Values from experiment

NpS (NaCl type, for Np) was studied experimentally, and its effective paramagnetic moment equals 2.2 μB. As measured, Na5Cr3F14 (powder, α, for Cr) is found to have an effective paramagnetic moment of 3.81 μB. As measured, Gd2(SO4)3(H2O)8 (from room-temperature susceptibility, Curie law without Weiss constant, for Gd, 298 K) is found to have an effective paramagnetic moment of 8.1 μB. As measured, PrO2 (n_eff from susceptibility at 300 K, for Pr, 300 K) is found to have an effective paramagnetic moment of 2.47 μB. As measured, Co0.2Zn0.8Al2O4 (Fd-3m, spinel, depends on preparation conditions, for Co) is found to have an effective paramagnetic moment of 3.8 μB. K2VF5(H2O) (for V, 298 K) was studied experimentally, and its effective paramagnetic moment equals 2.72 μB. Tm2(SO4)3 (for Tm) was studied experimentally, and its effective paramagnetic moment equals 7.11 μB. As measured, Ni0.6286Cu0.3415Si0.0298 (fcc, modified Curie-Weiss fit with Pauli term, for Ni) is found to have an effective paramagnetic moment of 1.094 μB. UPb3 (Pm-3m, powder, AuCu3 type, approximate, fit above 400 K, for U) was studied experimentally, and its effective paramagnetic moment equals 3.2 μB. As measured, ErAuGa (Pnma, TiNiSi type, for Er) is found to have an effective paramagnetic moment of 9.6 μB. As measured, Co0.999Ni0.001Sb3 (polycrystal, per Ni, undoped CoSb3 susceptibility subtracted, for Ni) is found to have an effective paramagnetic moment of 2.027 μB. GdAl2 (for Gd, 171 to 385 K) was studied experimentally, and its effective paramagnetic moment equals 7.88 μB. As measured, UBi (for U) is found to have an effective paramagnetic moment of 4.1 μB. As measured, NdRu4As12 (Im-3, filled skutterudite, Curie-Weiss fit above 60 K, for Nd) is found to have an effective paramagnetic moment of 3.58 μB. CsMnBr3 (P63/mmc, CsNiCl3 type, from 195 to 297 K data, for Mn) was studied experimentally, and its effective paramagnetic moment equals 6.4 μB. Pr2AgIn3 (P63/mmc, polycrystal, CaIn2 type, modified Curie-Weiss fit above 20 K, for Pr) was studied experimentally, and its effective paramagnetic moment equals 3.49 μB.